Measured properties

## TeO2 (paratellurite)
Experimental results
elastic constant C33: 106 GPa

## Be3Al2Si6O18 (beryl)
Experimental results
elastic constant C33: 280 GPa

## Sn (I41/amd, β-Sn (white), 300 K)
Experimental results
elastic constant C33: 88.4 GPa

## LiTaO3 (constant electric field)
Experimental results
elastic constant C33: 279.8 GPa